compound & method & core-level binding energy [eV] \\
\hline
BaTiO3 (3p1/2, O 1s set at 531.0 eV, for Ti) & experiment & 38.6 \\
Sn (M3 (3p3/2), for Sn) & experiment & 715 \\
CaWO4 (I41/a, scheelite, 2p, C 1s at 284.8 eV, for Ca) & experiment & 346.86 \\
AlN (film, 2p, N-implanted Al, 5x10^17 ions/cm2, at projected range depth, for Al) & experiment & 73.8 \\
Ca (3p1/2, for Ca) & experiment & 25.4 \\
K2TiF6 (2p3/2, charging-corrected, relative to vacuum, for K) & experiment & 298.3 \\
Tl2O3 (4f7/2, for Tl) & experiment & 117.5 \\
BaWO4 (powder, 4f7/2, for W) & experiment & 34.64 \\
V (V 2p3/2, for V) & experiment & 512.6 \\
Ba (O3, for Ba) & experiment & 15 \\
Pm (3d5/2, for Pm) & experiment & 1027 \\
Cs2O (O 1s, average of database entries, for O) & experiment & 527.5 \\
In2O3 (4s, for In) & experiment & 124 \\
Ni (film, 2p3/2, brush-plated, for Ni) & experiment & 852.05 \\
S (S 2p, fitted component in leach residue, for S) & experiment & 163.99 \\
(NbSe4)3I (3d3/2, Se2(2-) pairs, fitted component, for Se) & experiment & 55.36 \\
Ti (L3 (2p3/2), for Ti) & experiment & 455 \\
BiOBr (powder, 3d5/2, for Br) & experiment & 67.7 \\
Pa (4f7/2, for Pa) & experiment & 360 \\
InP (3d3/2, for In) & experiment & 451.6 \\
TiO2 (Ti 2p1/2, for Ti) & experiment & 463.5 \\
Mo0.9Re0.1S2 (2p3/2, S unconnected to any Re atom, for S) & experiment & 162.5 \\
Fe (M1, for Fe) & experiment & 95 \\
Au (4f7/2, metal reference value, for Au) & experiment & 84 \\